Task: give the experimental result for ScBr3.
Answer: melting point 970 °C

Q: What melting point has been measured for SrO?
A: 2700 °C.

Q: What melting point has been measured for NaNO2?
A: 275 °C.

Q: What melting point has been measured for BaGe?
A: 1145 °C.

Task: give the experimental result for CoS2 (incongruent).
Answer: melting point 950 °C

Task: give the experimental result for P (white, no air present).
Answer: melting point 44.1 °C

Task: give the experimental result for W (approximate).
Answer: melting point 3370 °C

Task: give the experimental result for Zn (99.99% pure).
Answer: melting point 419 °C

Q: What melting point has been measured for Mn2P (hexagonal)?
A: 1315 °C.

Q: What melting point has been measured for Pb9Bi14.08Sb7.92S42 (incongruent)?
A: 645 °C.

Task: give the experimental result for NiAs.
Answer: melting point 970 °C

Q: What melting point has been measured for UClBr3?
A: 502 °C.

Task: give the experimental result for LiCl(H2O).
Answer: melting point 99 °C

Q: What melting point has been measured for Pb2OBr2 (incongruent)?
A: 475 °C.

Q: What melting point has been measured for Sr2Si (approximate)?
A: 1010 °C.

Task: give the experimental result for Na6Pb3(PS4)4 (β (cubic), approximate).
Answer: melting point 580 °C

Task: give the experimental result for BiI3.
Answer: melting point 407.7 °C

Task: give the experimental result for TiCl4.
Answer: melting point -24.8 °C

Q: What melting point has been measured for XeTaF7?
A: 92 °C.

Task: give the experimental result for KNO3.
Answer: melting point 335.08 °C

Task: give the experimental result for BaSi2O5.
Answer: melting point 1419 °C

Task: give the experimental result for OsO4 (monoclinic, colourless form).
Answer: melting point 39.5 °C

Task: give the experimental result for KHSO4.
Answer: melting point 207.1 °C

Task: give the experimental result for Cs2O.
Answer: melting point 495 °C